Measurements on In yield a heat of fusion of 3.3 kJ/mol.